Measured properties

Task: give the experimental result for YSe (Fm-3m, NaCl type (B1), for Y-Se).
Answer: bond length 2.879 Å

Task: give the experimental result for P4N4Cl8 (cyclic tetramer, for P-N).
Answer: bond length 1.57 Å

Task: give the experimental result for Ni4.6Si2B (I4/mcm, W5Si3 type, partially occupied Ni site, for Ni-Si).
Answer: bond length 2.22 Å

Task: give the experimental result for Li2ZrF6 (average Zr-F, six-coordinate Zr, for Zr-F).
Answer: bond length 2.016 Å

Task: give the experimental result for SiO2 (P3121, α-quartz, shorter of two Si-O distances, for Si-O).
Answer: bond length 1.597 Å

Q: What bond length has been measured for KMgF3 (Pm-3m, perovskite, for K-F)?
A: 2.81 Å.

Q: What bond length has been measured for Nb (cI2, for Nb-Nb, 298 K)?
A: 2.859 Å.

Task: give the experimental result for Cs2KMnF6 (equatorial, Jahn-Teller elongated octahedron, for Mn-F).
Answer: bond length 1.92 Å

Q: What bond length has been measured for Na2Se2 (P63/mmc, Li2O2 type, for Se-Se)?
A: 2.38 Å.

Task: give the experimental result for Na2O2 (for O-O).
Answer: bond length 1.49 Å

Task: give the experimental result for Ca3Fe2Si3O12 (Ia-3d, garnet, octahedral Y site, for Fe-O).
Answer: bond length 2.024 Å

Q: What bond length has been measured for CaCO3 (R-3c, calcite, for C-O)?
A: 1.282 Å.